| composition | unit cell, measured |
|---|---|
| Cu3Pt2Zn5 (P4/mmm, powder, Cu3Pt2Zn5 type) | a = 3.77 Å, c = 38.5 Å |
| W18O49 (γ) | a = 18.32 Å, b = 3.79 Å, c = 14.04 Å |
| Fe4Mn77Si19 (K-phase) | a = 13.362 Å, b = 11.645 Å |
| (Y0.96Tb0.01Eu0.03)2O3 (film, cubic, approximate, [111]-oriented film on quartz) | a = 10.664 Å |